Values from experiment

Researchers measured CuCl (constant stress) and found that its static permittivity is 10.

When Al2O3 (ceramic, hot pressed, microwave to millimeter-wave) is measured, the static permittivity is 9.6.

Researchers measured PtSb2 and found that its static permittivity is 30.

When AlN (ceramic, at 1 MHz) is measured, the static permittivity is 9.2.

When La(Zn0.5Ti0.5)O3 (ceramic, at microwave frequency) is measured, the static permittivity is 34.

When AlN (hexagonal) is measured, the static permittivity is 8.5.

Researchers measured SiO2 (silica, 298 K) and found that its static permittivity is 4.3.

Researchers measured CuBr (F-43m, sphalerite, at 0.5 MHz, 293 K) and found that its static permittivity is 8.

When BaV2O6 (ceramic, microwave frequency) is measured, the static permittivity is 11.2.

Researchers measured Sr3NiTa2O9 (ceramic, perovskite, microwave, 7 GHz) and found that its static permittivity is 23.

Researchers measured Ba3CoNb2O9 (ceramic, microwave frequency) and found that its static permittivity is 32.

Researchers measured SiO2 (amorphous, quartz glass, at 1 MHz, 293 K) and found that its static permittivity is 3.8.